According to lab measurements, Cs2RbPdF6 (I4/mmm, tetragonal, 298 K) has a density of 4.8 g/cm³.
According to lab measurements, KSn2(PO4)3 (R-3, NASICON type, X-ray density, 298 K) has a density of 3.9443 g/cm³.
According to lab measurements, Cd3As2 (I41cd, α, tetragonal) has a density of 6.25 g/cm³.
According to lab measurements, PbMoO4 (wulfenite, 298 K) has a density of 6.9 g/cm³.